## YBa2Cu2.87Al0.13O7 (onset; nominal O7)
Experimental results
superconducting temperature: 45 K

## Nb3Sn (Pm-3n, A15)
Experimental results
superconducting temperature: 18.05 K

## Bi2Sr2CaCu2O8 (film, Bi-2212, strongly underdoped)
Experimental results
superconducting temperature: 33 K

## Nb3Ge (Pm-3n, A15, splat-cooled, disordered A15)
Experimental results
superconducting temperature: 17 K

## U0.994Lu0.006Be13 (polycrystal)
Experimental results
superconducting temperature: 0.625 K

## PbBaSrY0.7Ca0.3Cu3O7
Experimental results
superconducting temperature: 37 K

## Ba0.6K0.4BiO3 (perovskite)
Experimental results
superconducting temperature: 31 K

## Zr (ω, retained after high-pressure transformation)
Experimental results
superconducting temperature: 0.65 K

## PrRu4Sb12 (Im-3, LaFe4P12 type)
Experimental results
superconducting temperature: 1.3 K

## RhBi2 (half of normal resistance lost)
Experimental results
superconducting temperature: 2.8 K

## Rb3C60
Experimental results
superconducting temperature: 31 K

## Pd2Sn (Pnma, C37 (Co2Si type))
Experimental results
superconducting temperature: 0.41 K

## YBa2Cu3O6.97 (ceramic, as prepared, transition width 6.5 K)
Experimental results
superconducting temperature: 92 K

## La (higher of two listed values)
Experimental results
superconducting temperature: 5.8 K

## Ti0.5Nb0.1Ta0.4 (approximate)
Experimental results
superconducting temperature: 8.7 K

## C (film, diamond, heavily boron-doped, CVD, onset)
Experimental results
superconducting temperature: 7.4 K

## Tl0.5Pb0.5Sr2Y0.4Ca0.6Cu2O7 (polycrystal)
Experimental results
superconducting temperature: 89 K

## In (film, highest value, enhanced by optimised thin-film deposition)
Experimental results
superconducting temperature: 4.5 K

## Bi2Sr2CaCu2O8 (2212)
Experimental results
superconducting temperature: 85 K

## Mo50Re50 (amorphous, film, approximate value)
Experimental results
superconducting temperature: 8 K

## AuGa2 (Fm-3m, C1)
Experimental results
superconducting temperature: 1.12 K

## Bi2Sr2CaCu2O8 (film, 2212, zero-resistance temperature, thin film)
Experimental results
superconducting temperature: 80 K

## Mo6Na2S8 (hR15 (Mo6PbS8 type))
Experimental results
superconducting temperature: 8.6 K

## La (β)
Experimental results
superconducting temperature: 5.98 K

## Ru (zero field)
Experimental results
superconducting temperature: 0.49 K

## ErBa2Cu3O7 (transition midpoint)
Experimental results
superconducting temperature: 92.4 K

## Mo0.2375Re0.2375Ru0.2375Rh0.2375Ti0.05 (hcp)
Experimental results
superconducting temperature: 3.6 K

## V (value for pure V)
Experimental results
superconducting temperature: 5.13 K

## V0.5Ti0.5 (β, bcc)
Experimental results
superconducting temperature: 7.8 K

## UPt3 (P63/mmc, Ni3Sn type)
Experimental results
superconducting temperature: 0.54 K

## GdMo6S8
Experimental results
superconducting temperature: 1.4 K

## Al (Fm-3m, fcc)
Experimental results
superconducting temperature: 1.196 K